Measured properties

| compound | defect level below the conduction band [eV], experimental |
|---|---|
| Si (charge transition disputed, for vacancy-antimony pair) | 0.46 |
| Si (donor, interstitial, for V) | 0.45 |
| SiC (film, 4H, Z1/2 level, n-type epilayer, for C vacancy) | 0.6 |
| AgBr (donor E', thermal activation energy, chalcogenide ion presumed on halide site, for O) | 0.115 |
| Si (n-type, electron irradiated at 23 K, for vacancy-oxygen pair, 21 K) | 0.16 |
| GaAs (acceptor, substitutional, for Fe, 218 K) | 0.85 |
| GaAs (electron trap, attributed to VGa-VAs divacancy, for divacancy) | 0.52 |
| Si (double donor, (+/++), formed at 450 C, for oxygen thermal donor) | 0.15 |